Experiment gives Fe0.5Co0.1Ni0.4 (K1, 293 K) a magnetic anisotropy constant of 0.0061 MJ/m³.